Laboratory data

Measurements on Co (α) yield a saturation moment per atom of 1.71 μB.